Reported measurements

[measured] CeFeSi (tetragonal): unit cell = a = 4.06 Å, c = 6.75 Å